compound	formation enthalpy (experimental) [kcal/mol]
CsCl (298 K)	-106
Fe0.95O (wüstite)	-64
NbO (298 K)	-98
PtBr4 (298 K)	-38
La2O3 (298 K)	-435
NH4S4	-35
K2CO3 (298 K)	-280
S (monoclinic, 298 K)	0.08
Bi2O3 (monoclinic, 298 K)	-136
CdO (monteponite, 298 K)	-62
ZnSO4(H2O)7 (298 K)	-736
UAl3	-25
NiCl2(H2O)6 (298 K)	-506
GdTl3 (Pm-3m, AuCu3 type, 298 K)	-35
KF(HF)2 (298 K)	-297
BaMoO4 (298 K)	-368
KH2PO4	-375
Na2H2P2O7(H2O)6 (298 K)	-1090
NbC (298 K)	-33
Cs2U2O7 (powder, 298 K)	-754
PbF4 (298 K)	-225
UO2(NO3)2(H2O)3 (298 K)	-552
Mg3Bi2 (298 K)	-40
RbOH(H2O)2 (298 K)	-251
CuCl2	-51
Cd(N3)2 (298 K)	108
CaSiO3 (α (pseudowollastonite), 298 K)	-377
CrAl3 (298 K)	-12
Al2Si2O5(OH)4 (halloysite, 298 K)	-980
Zr(HPO4)2(H2O) (α, fully crystalline, precipitated very slowly from HF, 298 K)	-828
NH4NO2 (solid)	-65
UO3 (α, 298 K)	-292